Reported measurements

Experiment gives Al2O3 (corundum, Fe3+ dopant in Al2O3, for Fe) a quadrupole splitting of 0.48 mm/s. Experiments find that FeSiO3 (pyroxene, octahedral Fe2+, smaller-splitting site, for Fe, 298 K) has a quadrupole splitting of 1.9 mm/s. Experiment gives YBa2Cu2.955Fe0.045O7 (orthorhombic, site A, oxygen content nominally 7, for Fe) a quadrupole splitting of 1.9 mm/s. Experiment gives H2TeO3 (at liquid nitrogen temperature, for Te) a quadrupole splitting of 7.7 mm/s.